[experimental] ZnO (P63mc, wurtzite, 300 K): band gap = 3.4 eV